Laboratory data

CaFeTi2O6 (polycrystal, perovskite, square planar Fe2+ site, for Fe) was studied experimentally, and its quadrupole splitting equals 2.94 mm/s. As measured, SbF3 (powder, given as e2qQ, for Sb, 78 K) is found to have a quadrupole splitting of 19.6 mm/s. As measured, XeF2 (solid, for Xe) is found to have a quadrupole splitting of 39 mm/s. ZnFeF5(H2O)2 (Fe3+ site, for Fe, 293 K) was studied experimentally, and its quadrupole splitting equals 0.59 mm/s. As measured, Be3Al2Si6O18 (beryl (emerald), Fe2+ impurity at tetrahedral Be site, natural emerald, non-irradiated, for Fe, 298 K) is found to have a quadrupole splitting of 1.74 mm/s. Cu3(Fe(CN)6)2 (for Fe, 300 K) was studied experimentally, and its quadrupole splitting equals 0.4 mm/s. As measured, MnTiO3 (R-3c, MnTiO3 II, disordered ilmenite (high-pressure form, quenched), doped with 1 mol% 57FeTiO3, for Fe, 298 K) is found to have a quadrupole splitting of 1.32 mm/s. As measured, Cu5FeS4 (bornite, for Fe, 77 K) is found to have a quadrupole splitting of 0.25 mm/s. KFeF3 (for Fe, 112 K) was studied experimentally, and its quadrupole splitting equals 0.01 mm/s. As measured, FeSi2 (α, Fe-deficient, 13-23% of Fe sites vacant, for Fe, 298 K) is found to have a quadrupole splitting of 0.726 mm/s. As measured, Na0.26Ca0.74Al1.74Si2.26O8 (plagioclase, trace Fe2+ at Ca sites, natural sample, for Fe, 295 K) is found to have a quadrupole splitting of 2.63 mm/s. Fe3(PO4)2(H2O)8 (vivianite, Fe3+ at M2; natural, partly oxidised, for Fe, 298 K) was studied experimentally, and its quadrupole splitting equals 0.64 mm/s. ZnFeF5(H2O)2 (Fe3+ site, for Fe, 76 K) was studied experimentally, and its quadrupole splitting equals 0.543 mm/s. As measured, BaFe10Mn2O19 (powder, hexaferrite, 2b site, magnetic sextet, for Fe, 300 K) is found to have a quadrupole splitting of 2 mm/s. Yb2O3 (171Yb, for Yb, 4.2 K) was studied experimentally, and its quadrupole splitting equals 11 mm/s. IrF5 (for Ir, 4.2 K) was studied experimentally, and its quadrupole splitting equals 0.74 mm/s. K3IrBr6 (for Ir, 4.2 K) was studied experimentally, and its quadrupole splitting equals 0.4 mm/s. Pb0.5Fe3(SO4)2(OH)6 (jarosite, for Fe) was studied experimentally, and its quadrupole splitting equals 1.15 mm/s. As measured, CoFeF5(H2O)7 (Fe3+ in FeF5(OH2) octahedra, for Fe, 76 K) is found to have a quadrupole splitting of 0.612 mm/s. As measured, Fe2.31Mg0.18Mn0.07Ca0.07Al1.96Si3.25O12 (Ia-3d, powder, almandine garnet, Fe2+ in dodecahedral 24c site; natural crystal, for Fe, 298 K) is found to have a quadrupole splitting of 3.51 mm/s. SnF2 (α, for Sn) was studied experimentally, and its quadrupole splitting equals 1.561 mm/s. As measured, YBa2Cu2.95Fe0.05O7 (component D-2 (Cu1 site); slow-cooled in air from 1193 K, oxygen content 7-x, for Fe, 298 K) is found to have a quadrupole splitting of 1.22 mm/s. As measured, KAuI4 (for Au, 4.2 K) is found to have a quadrupole splitting of 1.28 mm/s. As measured, K3Ir(CN)6 (for Ir, 4.2 K) is found to have a quadrupole splitting of 0.3 mm/s.